Tl2Ba2Ca0.8Y0.2Cu1.88Co0.12O8 (ceramic, Tl-2212, nominal cations) by measurement -> superconducting temperature 44 K
FeTe0.5Se0.5 (polycrystal, onset, zero field, sample with impurity phases) by measurement -> superconducting temperature 14.3 K
Mo3Sb7 by measurement -> superconducting temperature 2.2 K
Bi2Sr2CaCu2O8 (overdoped with excess oxygen, hole concentration p = 0.204) by measurement -> superconducting temperature 77 K
Eu0.75Y0.25Ba2Cu3O7 (oxygen content 7-x) by measurement -> superconducting temperature 96 K
Yb1.2Mo6Se8 (Chevrel (PbMo6S8 type)) by measurement -> superconducting temperature 6.2 K
MoC0.67 (Fm-3m, B1, transition midpoint, quenched, sensitive to quench severity) by measurement -> superconducting temperature 12.2 K
RhSe1.98 by measurement -> superconducting temperature 6 K
SrTiO3 (1e+20 carriers per cm³, doped) by measurement -> superconducting temperature 0.47 K
Cd0.3Hg0.7 by measurement -> superconducting temperature 1.7 K
Y0.25Eu0.75Ba2Cu3O7 by measurement -> superconducting temperature 95 K
La1.88Ba0.12CuO4 by measurement -> superconducting temperature 5 K
V (film) by measurement -> superconducting temperature 6.02 K
Hg0.8Tl0.2Ba2Ca2Cu3O8.111 (ceramic, Hg-1223, sintered in capsule, no oxygen anneal) by measurement -> superconducting temperature 125 K
HgBa2Ca2Cu3O8 (Hg-1223, maximum Tc, at optimum oxygen content) by measurement -> superconducting temperature 135 K
Mo3P (D0e) by measurement -> superconducting temperature 5.31 K
Bi2Sr2Ca2Cu3O10 (film, phase inferred from transition; film with excess Ca and Cu) by measurement -> superconducting temperature 110 K
Bi0.26Tl0.74 (possibly disordered) by measurement -> superconducting temperature 4.4 K
Cu40Sn60 (amorphous, metallic glass) by measurement -> superconducting temperature 4.7 K
K3Hg3C60 (cubic) by measurement -> superconducting temperature 3.3 K
Ir2Y (Fd-3m, C15) by measurement -> superconducting temperature 1.38 K
Y0.21Th0.13C0.66 by measurement -> superconducting temperature 17 K
Zr3Sn (Pm-3n, A15, rapidly quenched) by measurement -> superconducting temperature 0.92 K
Re (hexagonal, zero magnetic field) by measurement -> superconducting temperature 1.7 K